Reported measurements

Experiment gives ZnCr2O4 (Fd-3m, spinel, bulk) a Néel temperature of 12 K. Experiments find that FeO (Fm-3m, wüstite, NaCl type, iron-deficient Fe1-xO) has a Néel temperature of 198 K. Experiment gives Lu2Fe17 (helical between 100 and 270 K) a Néel temperature of 270 K. Experiment gives U(Pt0.95Pd0.05)3 (hexagonal) a Néel temperature of 5.9 K. Experiments find that Gd2O3 (cubic) has a Néel temperature of 1.6 K. Experiment gives SmCo2B2C (I4/mmm, LuNi2B2C type, approximate) a Néel temperature of 6 K. Experiments find that GdPt2Si2 has a Néel temperature of 9.7 K. Experiment gives MnCl2 (upper of two magnetic transitions) a Néel temperature of 1.96 K. Experiment gives KFe3AlSi3O10(OH)2 (annite) a Néel temperature of 58 K. Experiments find that (FeCl)LaNb2O7 has a Néel temperature of 78 K. Experiment gives CePd2In a Néel temperature of 1.23 K. Experiment gives FeO (rock-salt) a Néel temperature of 198 K.